Values from experiment

| compound | bond length [Å], lab-measured |
|---|---|
| SrO (for Sr-O) | 2.6 |
| MgSO4(H2O)4 (water 2, H1, for O-H) | 0.97 |
| K2Tc2Cl6 (Cc, bridging Cl, for Tc-Cl) | 2.4 |
| Cs2B18O28 (P2221, β, mean, internal bonds of boroxol ring 1, for B-O, 298 K) | 1.4 |
| La0.992Mn0.992O3 (Pnma, orthorhombic perovskite, shortest of three Mn-O distances, for Mn-O, 300 K) | 1.9 |
| Li2CrO4 (R-3, phenacite structure, for Cr-O) | 1.7 |
| NaRbS (P4/nmm, PbFCl type, for Rb-S) | 3.4 |
| Na5Zr2F13 (bridging F, for Zr-F) | 2.1 |
| ICl (α, shorter of two inequivalent intramolecular bonds, for I-Cl) | 2.4 |
| Ce (P63/mmc, alpha, hcp, for Ce-Ce, 298 K) | 3.6 |
| BiVO4 (C2/c, clinobisvanite (monoclinic scheelite type), shortest of four Bi-O lengths, for Bi-O) | 2.4 |
| CdSiAs2 (I-42d, chalcopyrite, for Cd-As) | 2.7 |
| Tb (P63/mmc, A3 (hcp), shorter of two near-neighbour distances, for Tb-Tb, 298 K) | 3.5 |
| Pd (fcc, for Pd-Pd) | 2.8 |
| LiFePO4 (Pnma, olivine type, T-O(2) bond of tetrahedron, for P-O) | 1.5 |
| NdSr2Mn2O7 (polycrystal, apical Mn-O(2), for Mn-O, 298 K) | 2 |